Experimental results

composition & method & unit cell \\
\hline
EuY2S4 (I-43d, powder, Th3P4 type) & experiment & a = 8.46 Å \\
PaO2 & experiment & a = 5.5 Å \\